Laboratory data

## Fe0.14ZrSe2 (film, direct; minor FeSe and ZrO2 phases present, Tauc plot)
Experimental results
optical gap: 1.72 eV

## SnS (Pnma, film, orthorhombic)
Experimental results
optical gap: 1.3 eV

## As2S3 (weaker edge below the direct edge, optical absorption, 10 K)
Experimental results
optical gap: 2.8 eV

## SnO2 (film, 5% Mg-doped, spin-coated, transmission Tauc plot)
Experimental results
optical gap: 3.72 eV